formula & method & Poisson's ratio \\
\hline
Si3N4 (ceramic, 97% dense, 293 K) & experiment & 0.26 \\
MgF2 (tetragonal) & experiment & 0.271 \\